Reported measurements

Task: give the experimental result for LaB6 (298 K).
Answer: linear thermal expansion coefficient 5.6 10⁻⁶/K

Task: give the experimental result for NaF (300 K).
Answer: linear thermal expansion coefficient 33.13 10⁻⁶/K

Task: give the experimental result for Y2O3.
Answer: linear thermal expansion coefficient 8 10⁻⁶/K

Task: give the experimental result for Gd0.5Sr0.5MnO3.
Answer: linear thermal expansion coefficient 6.84 10⁻⁶/K